BN (hexagonal, under N2) was studied experimentally, and its melting point equals 3000 °C.
As measured, NaClO3 (cubic) is found to have a melting point of 250 °C.
As measured, Mn3O4 (hausmannite) is found to have a melting point of 1560 °C.
As measured, Sb (freezing point) is found to have a melting point of 630.74 °C.
As measured, SnCl4 is found to have a melting point of -34.07 °C.
As measured, TeBr4 is found to have a melting point of 380 °C.
CuSbTe2 was studied experimentally, and its melting point equals 530 °C.
As measured, Ni3B (congruent) is found to have a melting point of 1175 °C.
As measured, CrCl2 is found to have a melting point of 824 °C.
As measured, NbC (cubic, listed as melting or decomposition) is found to have a melting point of 3500 °C.
As measured, GaCl2 is found to have a melting point of 170.5 °C.
Cs3PrI6 was studied experimentally, and its melting point equals 685 °C.
As measured, HfO2 is found to have a melting point of 2845 °C.
TiSi (incongruent, peritectic) was studied experimentally, and its melting point equals 1570 °C.
K0.45Na0.55BO2 (solid solution at melting minimum) was studied experimentally, and its melting point equals 850 °C.
As measured, CsI (CsCl type) is found to have a melting point of 626 °C.
Be (β (bcc)) was studied experimentally, and its melting point equals 1289 °C.
As measured, NbF5 (monoclinic) is found to have a melting point of 72 °C.
Cu2MnSiS4 (incongruent) was studied experimentally, and its melting point equals 1140 °C.
Kr (solid) was studied experimentally, and its melting point equals -156.7 °C.
As measured, CaV2O6 is found to have a melting point of 778 °C.
As measured, W is found to have a melting point of 3417 °C.
Mg2Hg (congruent) was studied experimentally, and its melting point equals 570 °C.
TiO (Fm-3m, NaCl type) was studied experimentally, and its melting point equals 1750 °C.
SrF2 was studied experimentally, and its melting point equals 1450 °C.
KCuCl3 was studied experimentally, and its melting point equals 365 °C.
As measured, AuSn (δ) is found to have a melting point of 419 °C.
Cd3As2 (tetragonal) was studied experimentally, and its melting point equals 721 °C.
Ti3Pt (Pm-3n, A15, congruent) was studied experimentally, and its melting point equals 1370 °C.
As measured, Ba2NaNb5O15 (approximate) is found to have a melting point of 1450 °C.
As measured, B2O3 is found to have a melting point of 480 °C.
As measured, PbO is found to have a melting point of 900 °C.